Experimental results

By experiment, one obtains for Au (1123 K) a grain-boundary energy of 0.37 J/m².

Measurements on Fe0.9973P0.0027 (polycrystal, γ, average high-angle boundary, free energy, 1623 K) yield a grain-boundary energy of 0.62 J/m².

Measurements on Au (average over unspecified grain boundaries, 1273 K) yield a grain-boundary energy of 0.38 J/m².

Measurements on Zn (polycrystal, average high-angle boundaries, 573 K) yield a grain-boundary energy of 0.34 J/m².

Measurements on Pt (fcc, coherent twin boundary, 298 K) yield a grain-boundary energy of 0.161 J/m².

Measurements on Sn yield a grain-boundary energy of 0.164 J/m².

Measurements on Al (Fm-3m, fcc, symmetrical twin boundary) yield a grain-boundary energy of 0.075 J/m².

Measurements on Cu (high-angle grain boundary) yield a grain-boundary energy of 0.6 J/m².